Reported measurements

- Sn (β (white tin), 273 K): linear thermal expansion coefficient (lab-measured) 19.9 10⁻⁶/K
- W (fiber): linear thermal expansion coefficient (lab-measured) 4 10⁻⁶/K
- NbC0.49 (hexagonal, 298 to 1273 K): linear thermal expansion coefficient (lab-measured) 7.72 10⁻⁶/K
- Al0.2Ga0.8PO4 (powder, low-cristobalite, along c): linear thermal expansion coefficient (lab-measured) 25.9 10⁻⁶/K